Reported measurements

Experiments find that Si (diamond cubic, 293 K) has a thermal conductivity of 142 W/(m K).